Reported measurements

## VI2 (for V-I)
Measured results
bond length: 2.87 Å